Measured properties

Measurements on Ti (99.9% pure, 293 K) yield a linear thermal expansion coefficient of 8.41 10⁻⁶/K.
Measurements on Al (298 K) yield a linear thermal expansion coefficient of 22.8 10⁻⁶/K.
By experiment, one obtains for AgI (F-43m, zincblende, 300 K) a linear thermal expansion coefficient of -2.5 10⁻⁶/K.
By experiment, one obtains for SiO2 (P42/mnm, stishovite, along c, 291 to 873 K) a linear thermal expansion coefficient of 3.8 10⁻⁶/K.
By experiment, one obtains for Al2O3 (hexagonal) a linear thermal expansion coefficient of 5.5 10⁻⁶/K.
By experiment, one obtains for MgO (1773 K) a linear thermal expansion coefficient of 15.1 10⁻⁶/K.
Measurements on HoB12 (113 to 693 K) yield a linear thermal expansion coefficient of 3 10⁻⁶/K.
By experiment, one obtains for Nb2AlC (average over a and c axes) a linear thermal expansion coefficient of 8.1 10⁻⁶/K.
Measurements on Zr2P2O9 (along a, 298 to 873 K) yield a linear thermal expansion coefficient of 3.6 10⁻⁶/K.
Measurements on In3Yb (500 K) yield a linear thermal expansion coefficient of 31.9 10⁻⁶/K.
Measurements on Mo (293 to 755 K) yield a linear thermal expansion coefficient of 5.19 10⁻⁶/K.
By experiment, one obtains for SiO2 (amorphous, film, ion-beam sputtered, annealed at 150 C) a linear thermal expansion coefficient of 0.635 10⁻⁶/K.
By experiment, one obtains for TiO2 (P42/mnm, rutile, along c, 293 to 343 K) a linear thermal expansion coefficient of 12 10⁻⁶/K.
By experiment, one obtains for AlN (ceramic, circuit-board substrate) a linear thermal expansion coefficient of 4.5 10⁻⁶/K.
Measurements on Al2O3 (R-3c, α, mean up to 600 C) yield a linear thermal expansion coefficient of 8.6 10⁻⁶/K.
Measurements on Ti (1000 K) yield a linear thermal expansion coefficient of 12.08 10⁻⁶/K.
Measurements on Al2O3 (in the basal plane, 673 K) yield a linear thermal expansion coefficient of 7.6 10⁻⁶/K.
By experiment, one obtains for Ni (Fm-3m, fcc, 293 to 373 K) a linear thermal expansion coefficient of 13.1 10⁻⁶/K.
Measurements on Mg2SiO4 (wadsleyite (β), along b, 300 K) yield a linear thermal expansion coefficient of 5.6 10⁻⁶/K.
Measurements on Cu (298 to 473 K) yield a linear thermal expansion coefficient of 17.2 10⁻⁶/K.
Measurements on Nb (polycrystal, annealed, 873 K) yield a linear thermal expansion coefficient of 8 10⁻⁶/K.
Measurements on ZnSe (CVD material, 163 K) yield a linear thermal expansion coefficient of 5.6 10⁻⁶/K.
By experiment, one obtains for CaMoO4 (I41/a, polycrystal, scheelite, 298 to 1123 K) a linear thermal expansion coefficient of 15.9 10⁻⁶/K.
Measurements on CaF2 (Fm-3m, fluorite, 157.3 K) yield a linear thermal expansion coefficient of 13.02 10⁻⁶/K.